Experimental results

composition	density (measured) [kg/m³]
MgCO3 (magnesite)	2980